- Pb: bulk plasmon energy (lab-measured) 13.5 eV
- Al2O3 (film, ALD film): bulk plasmon energy (lab-measured) 22.1 eV
- Ag (approximate value, volume plasmon seen optically): bulk plasmon energy (lab-measured) 3.8 eV
- V: bulk plasmon energy (lab-measured) 22 eV
- Ge (crystalline): bulk plasmon energy (lab-measured) 15.95 eV